Reported measurements

MoS2 (approximate typical bulk value, carrier density 1e16-1e17 cm-3, Hall, 298 K) | experimental | electron mobility 100 cm²/(V s)